{"formula": "LiMnTiF6 (trigonal, LiMnGaF6 type)", "source": "measured", "unit cell": "a = 8.755 Å, c = 4.701 Å"}
{"formula": "Sn21Zn3P20I8 (Pm-3n, clathrate type-I)", "source": "measured", "unit cell": "a = 10.89 Å"}
{"formula": "Tl2PbGeS4 (monoclinic)", "source": "measured", "unit cell": "a = 8.908 Å"}
{"formula": "MnCl2(H2O)2 (monoclinic, CoCl2·2H2O type, 298 K)", "source": "measured", "unit cell": "a = 7.406 Å"}
{"formula": "HfC (Fm-3m, NaCl type)", "source": "measured", "unit cell": "a = 4.635 Å"}
{"formula": "Sr3.5Y0.1Ca5.9Al0.1Bi0.3Pb0.1Cu15.1O29 ((M2Cu2O3)5(CuO2)7 type)", "source": "measured", "unit cell": "a = 11.319 Å, b = 12.763 Å, c = 19.49 Å"}
{"formula": "Cd3As2 (I41cd, α, tetragonal)", "source": "measured", "unit cell": "a = 12.65 Å, c = 25.44 Å"}
{"formula": "Cs2NaMnF6 (Fm-3m, cubic elpasolite, high-pressure form)", "source": "measured", "unit cell": "a = 8.762 Å"}
{"formula": "NH3 (solid, 193.15 K)", "source": "measured", "unit cell": "a = 5.19 Å"}
{"formula": "RuSr2GdCu2O8 (P4/mbm, oxygen-deficient)", "source": "measured", "unit cell": "c = 11.53 Å"}
{"formula": "CsCuCl3 (β, hexagonal, 400 K)", "source": "measured", "unit cell": "a = 7.235 Å, c = 18.242 Å"}
{"formula": "HfNCl0.7 (β, cleaved ab surface, nearest-neighbour spot separation, 5 K)", "source": "measured", "unit cell": "a = 3.69 Å"}
{"formula": "Sm2GeO5 (Q1 type, monoclinic)", "source": "measured", "unit cell": "a = 9.4 Å, b = 7.2 Å, c = 6.9 Å"}
{"formula": "V3Ni5Ge2 (I-43m, α-Mn type (χ phase))", "source": "measured", "unit cell": "a = 8.928 Å"}
{"formula": "SrSi2 (P4332, SrSi2 type)", "source": "measured", "unit cell": "a = 6.54 Å"}
{"formula": "Au (Fm-3m, fcc)", "source": "measured", "unit cell": "a = 4.06 Å"}
{"formula": "LiRh3 (powder, Ir3Li type)", "source": "measured", "unit cell": "a = 2.659 Å, b = 8.602 Å, c = 4.657 Å"}
{"formula": "Tb2Fe3Si5 (P4/mnc, Sc2Fe3Si5 type)", "source": "measured", "unit cell": "a = 10.43 Å, c = 5.48 Å"}
{"formula": "Ba7.95Ga15.95Sn30.05 (I-43m, type-VIII clathrate, p-type, Ga flux, 300 K)", "source": "measured", "unit cell": "a = 11.59 Å"}
{"formula": "RbInGeSe4 (orthorhombic)", "source": "measured", "unit cell": "a = 17.995 Å, b = 7.691 Å, c = 12.6 Å"}
{"formula": "Ni (film, brush-plated nickel, from (200) reflection)", "source": "measured", "unit cell": "a = 3.525 Å"}
{"formula": "CeSF (P4/nmm, powder, PbFCl type)", "source": "measured", "unit cell": "c = 6.951 Å"}
{"formula": "PbCrBO4 (sillimanite group)", "source": "measured", "unit cell": "a = 8.139 Å, b = 6.95 Å, c = 5.941 Å"}
{"formula": "Mn0.5V0.5Al2O4 (Fd-3m, spinel)", "source": "measured", "unit cell": "a = 8.277 Å"}